{"formula": "RbBr (cubic, from single-crystal elastic constants, 293 K)", "source": "measured", "bulk modulus [GPa]": 13.8}
{"formula": "CuWO4", "source": "measured", "bulk modulus [GPa]": 139}
{"formula": "Ni (cubic, derived from single-crystal elastic constants, 298 K)", "source": "measured", "bulk modulus [GPa]": 190}
{"formula": "Ca", "source": "measured", "bulk modulus [GPa]": 17.2}
{"formula": "CoCO3", "source": "measured", "bulk modulus [GPa]": 125}
{"formula": "(BN)0.67C0.33 (cubic, diamond/c-BN type, isothermal, 298 K)", "source": "measured", "bulk modulus [GPa]": 355}
{"formula": "AgBr (300 K)", "source": "measured", "bulk modulus [GPa]": 37.7}
{"formula": "Cu (measurement temperature between 1 and 300 K)", "source": "measured", "bulk modulus [GPa]": 137}
{"formula": "Co2SiO4 (Fd-3m, γ (spinel), isothermal)", "source": "measured", "bulk modulus [GPa]": 210}
{"formula": "CaMg2", "source": "measured", "bulk modulus [GPa]": 28.9}
{"formula": "LiNbO3", "source": "measured", "bulk modulus [GPa]": 112}
{"formula": "GeO2 (quartz type)", "source": "measured", "bulk modulus [GPa]": 30.5}
{"formula": "NaI (from measured single-crystal elastic constants, 300 K)", "source": "measured", "bulk modulus [GPa]": 15.9}
{"formula": "GaAs (F-43m, zincblende)", "source": "measured", "bulk modulus [GPa]": 74.8}
{"formula": "UO2 (Fm-3m, fluorite, isothermal, from single-crystal constants, 296 K)", "source": "measured", "bulk modulus [GPa]": 205.98}
{"formula": "CaO (Fm-3m, room temperature or extrapolated to static limit)", "source": "measured", "bulk modulus [GPa]": 120}
{"formula": "Mg3Al2Si3O12 (Ia-3d, pyrope, garnet, adiabatic, 298 K)", "source": "measured", "bulk modulus [GPa]": 172.8}
{"formula": "W7Re13B (cubic, 3rd order Birch-Murnaghan fit, 298 K)", "source": "measured", "bulk modulus [GPa]": 323}
{"formula": "Ti (isothermal, 300 K)", "source": "measured", "bulk modulus [GPa]": 106.4}
{"formula": "Gd2SrAl2O7", "source": "measured", "bulk modulus [GPa]": 174.5}
{"formula": "RuAl", "source": "measured", "bulk modulus [GPa]": 208}
{"formula": "NbBe12 (I4/mmm, D2b)", "source": "measured", "bulk modulus [GPa]": 177}
{"formula": "Pd77.5Cu6Si16.5 (amorphous)", "source": "measured", "bulk modulus [GPa]": 167.8}
{"formula": "KCl (Fm-3m, NaCl structure, derived from adiabatic value, 800 K)", "source": "measured", "bulk modulus [GPa]": 13.2}